Values from experiment

## Fe2CrP
Measured results
Curie temperature: 99 K

## BiMnO3 (monoclinic perovskite)
Measured results
Curie temperature: 105 K

## ErRh4B4 (re-entrant, superconductivity lost on cooling)
Measured results
Curie temperature: 0.95 K

## GdRuSi
Measured results
Curie temperature: 78.3 K

## GdCo3.55 (amorphous, film, fast heating, film partly crystallised above 600 K)
Measured results
Curie temperature: 880 K

## CrBr3 (R-3)
Measured results
Curie temperature: 35.7 K

## Ni2.19Mn0.81Ga (approximate, coincides with martensitic transition)
Measured results
Curie temperature: 325 K

## Nd0.47Sr0.53MnO3 (film, paramagnetic to ferromagnetic, inflection of M-T at 0.05 T; antiferromagnetic at lower temperature)
Measured results
Curie temperature: 230 K

## MgFe2O4 (Fd-3m, polycrystal, spinel, quenched from 1200 C)
Measured results
Curie temperature: 620 K

## Cu0.6Co0.4Fe2O4
Measured results
Curie temperature: 750 K

## Fe2GaO4 (spinel)
Measured results
Curie temperature: 473 K

## Ba3Co2Fe24O41
Measured results
Curie temperature: 683 K

## Ga0.932Mn0.068As (film)
Measured results
Curie temperature: 90 K

## Fe0.67Mn1.28As
Measured results
Curie temperature: 153 K

## Li0.47Ni0.06Fe2.47O4 (polycrystal)
Measured results
Curie temperature: 848 K

## Gd6Fe23
Measured results
Curie temperature: 655 K